- HoRh4B4 (tetragonal, moments along c): magnetic order (measured) ferromagnetic
- Lu2Fe17: magnetic order (measured) ferromagnetic